Laboratory data

According to lab measurements, W2C (hexagonal) has a unit cell of a = 2.995 Å.

According to lab measurements, Sr (P63/mmc, β, hcp, high-temperature phase, stable 506-813 K) has a unit cell of a = 4.32 Å, c = 7.06 Å.

In the laboratory, Pb22Sb26S61 (launayite, pseudocell, natural As-bearing sample) shows a unit cell of a = 42.6 Å, b = 8.04 Å, c = 32.3 Å.

In the laboratory, ErAs (Fm-3m, NaCl type) shows a unit cell of a = 5.732 Å.